## Be (standard sublimation enthalpy, 298 K)
Experimental results
cohesive energy: 324 kJ/mol

## Hf (atomization enthalpy at 25 C, 298 K)
Experimental results
cohesive energy: 619.2 kJ/mol

## Kr (fcc, latent heat of sublimation, 0 K)
Experimental results
cohesive energy: 11.15 kJ/mol

## Pd (sublimation enthalpy to monatomic gas at 298 K, 298 K)
Experimental results
cohesive energy: 378.2 kJ/mol